Measured properties

compound, source, unit cell
FePO4(H2O)2 (phosphosiderite), experimental, "a = 5.32 Å, b = 9.87 Å, c = 8.69 Å"
YbB6 (polycrystal), experimental, a = 4.147 Å
"NaAl(PO4)F (lacroixite, monoclinic)", experimental, c = 6.883 Å
LiNiO2 (hexagonal layered), experimental, "a = 2.885 Å, c = 14.2 Å"
S4N4HFeCl4, experimental, "a = 8.038 Å, b = 10.039 Å, c = 15.077 Å"
"Pt2Sr (Fd-3m, C15 Cu2Mg type)", experimental, a = 7.777 Å
"CuGa0.5In0.5S2 (F-43m, film, sphalerite, cubic sphalerite subcell, spray pyrolysis)", experimental, a = 5.5 Å
GdAl3(BO3)4 (R32), experimental, c = 7.257 Å